## ZnO (P63mc, wurtzite, E1(LO), 300 K)
Experimental results
highest zone-centre phonon: 588 cm⁻¹

## Fe3O4 (magnetite, A1g Raman mode, Lorentzian fit)
Experimental results
highest zone-centre phonon: 665 cm⁻¹

## GaN (P63mc, film, wurtzite, E1(LO), heteroepitaxial, residual stress)
Experimental results
highest zone-centre phonon: 741 cm⁻¹

## ZnO (P63mc, wurtzite, E1 LO, 300 K)
Experimental results
highest zone-centre phonon: 583 cm⁻¹